Reported measurements

Task: give the experimental result for (NO)3La2(NO3)9 (P4132).
Answer: unit cell a = 13.659 Å